Experimental results

formula & method & superconducting temperature [K] \\
\hline
Nd1.85Ce0.15CuO3.96 (film, epitaxial film, oxygen content approximate) & experiment & 20 \\
Dy(Rh0.85Ru0.15)4B4 (I41/acd, LuRu4B4 type) & experiment & 4 \\
SmFe0.89Ir0.11AsO (1111-type) & experiment & 18 \\
NbN (12.8 wt% N) & experiment & 15.2 \\
CaAlSi (Laves phase) & experiment & 2.6 \\
VN (Fm-3m, B1) & experiment & 8.2 \\
C1.35Ru0.1Y0.9 (I-43d, D5c) & experiment & 11.2 \\
LuOs2 (P63/mmc, C14) & experiment & 3.5 \\